Values from experiment

## Ta (polycrystal)
Experimental results
density: 16590 kg/m³